## Gd2(SO4)3(H2O)8 (3d3/2, relative to vacuum level, for Gd)
Measured results
core-level binding energy: 1227.8 eV